Experimental results

- Sb (polycrystal): work function (measured) 4.55 eV
- Th: work function (measured) 3.31 eV
- Re: work function (measured) 4.99 eV
- W ((112) face, bcc, mean of 10 values): work function (measured) 4.92 eV
- W (Im-3m, (100) face, bcc): work function (measured) 4.6 eV
- Rh (W0 in W = W0 + alpha T, extrapolated to 0 K): work function (measured) 4.8 eV
- ZrN: work function (measured) 3.9 eV
- Be (polycrystal, preferred literature value): work function (measured) 5.1 eV
- W ((750) face, stepped vicinal surface, 2300 K): work function (measured) 4.89 eV
- Y2O3: work function (measured) 2.4 eV
- Gd ((0001) face): work function (measured) 3.3 eV
- SnO2 (P42/mnm, rutile, nominal, varies with doping and surface): work function (measured) 4.9 eV
- Al ((111) face): work function (measured) 4.53 eV
- W (polycrystalline average): work function (measured) 4.54 eV
- Au: work function (measured) 4.9 eV
- Al ((111) face): work function (measured) 4.24 eV
- Ni (approximate): work function (measured) 5.1 eV
- TiN: work function (measured) 4.25 eV
- TaB2 (effective thermionic, high temperature, 1100 to 1550 K): work function (measured) 4.26 eV
- HfO2 (cubic, fluorite type): work function (measured) 4 eV
- HfO2 (activated, 1500 to 1900 K): work function (measured) 2.81 eV
- W ((123) face): work function (measured) 4.58 eV
- C (vitreous carbon): work function (measured) 4.8 eV
- ZnO ((000-1) face, field evaporated surface): work function (measured) 4.85 eV
- Mo (bcc): work function (measured) 4.6 eV
- TiO2 (film, polycrystalline): work function (measured) 5.4 eV
- LaB6 (polycrystal, at 873 and 1473 K, 100% dense): work function (measured) 2.6 eV
- GaAs (film, (001) face, c(2x8) reconstruction): work function (measured) 5.15 eV
- Ag (in vacuum): work function (measured) 4.3 eV
- Nb (Richardson plot, bulk metal): work function (measured) 3.96 eV
- Si (old data): work function (measured) 4.8 eV
- Sr (polycrystal, not well substantiated): work function (measured) 2.59 eV